Values from experiment

Measurements on MgAl2O4 (Fd-3m, at 1529.58 nm, spinel) yield a refractive index of 1.7.

Measurements on (CaO)2(Al2O3)(H2O)8 (at 589 nm, β, along c) yield a refractive index of 1.5.